As measured, Cu (from low-temperature elastic data, elastic) is found to have a Debye temperature of 344 K.